Laboratory data

By experiment, one obtains for BiOCl (visible light) a refractive index of 2.15. By experiment, one obtains for (NH4)2SiF6 (at 589 nm, α (cryptohalite)) a refractive index of 1.3696. By experiment, one obtains for ZnO (film, at 632.8 nm, CVD epitaxial film on sapphire, polished) a refractive index of 1.98. By experiment, one obtains for Ge (at 85106 nm) a refractive index of 4.0054. By experiment, one obtains for Ca2Mg5Si8O22(OH)2 (at 589 nm, tremolite, mean of principal indices) a refractive index of 1.622. By experiment, one obtains for SrCl2(H2O)6 (at 589 nm, least principal value) a refractive index of 1.4857. By experiment, one obtains for BaSi2O5 (at 589 nm, greatest principal value) a refractive index of 1.624. Measurements on ZrO2 (film, at 550 nm) yield a refractive index of 2.1. Measurements on Si3N4 (P63, β, along c) yield a refractive index of 2.04. Measurements on CaWO4 (at 589 nm, scheelite, along c) yield a refractive index of 1.9365. By experiment, one obtains for Mg2Ge (at 550 nm, approximate value) a refractive index of 3.9. Measurements on AsI3(S8)3 (at 589 nm, in the basal plane) yield a refractive index of 2.3036. By experiment, one obtains for Dy2O3 (film, at 550 nm, substrate at 350 C) a refractive index of 1.91. By experiment, one obtains for BaF2 (film, at 1500 nm, indicative, varies with preparation) a refractive index of 1.48. By experiment, one obtains for K2Cu3O(SO4)3 (at 589 nm, greatest principal value) a refractive index of 1.633. Measurements on PbAl3(AsO4)(SO4)(OH)6 (at 589 nm, hidalgoite, mean index of massive material) yield a refractive index of 1.713. By experiment, one obtains for CaMnSi2O6 (C2/c, at 589 nm, johannsenite, least principal value) a refractive index of 1.7. By experiment, one obtains for Al2O3 (R-3c, at 700 nm, α, corundum (ruby), ruby, about 0.05% Cr2O3, along c) a refractive index of 1.755. Measurements on NaCl (at 1060 nm, 298 K) yield a refractive index of 1.5. By experiment, one obtains for Mg3Si4O10(OH)2 (C2/c, at 589 nm, talc 2M, greatest principal value) a refractive index of 1.58. By experiment, one obtains for MgF2 (at 2200 nm, Irtran-1) a refractive index of 1.37. Measurements on CaMgSi2O6 (at 589 nm, diopside, mean of highest and lowest indices) yield a refractive index of 1.685. Measurements on Na (at 546 nm) yield a refractive index of 0.05. Measurements on CaMgPO4F (at 589 nm, isokite, natural mineral, about 1.6 wt% SrO, greatest principal value) yield a refractive index of 1.615.